Measured properties

Al2O3 (R-3c, sapphire) was studied experimentally, and its elastic constant C56 equals -23 GPa.